Tellurium(IV) oxide possesses a forbidden gap of 3.8 eV. Take the forbidden gap of Hg5In2Te8 to be 0.7 eV. Ba3Ge2O4Te3 exhibits a forbidden gap of 2.08 eV. Lanthanum copper oxytelluride is characterized by a forbidden gap of 2.31 eV.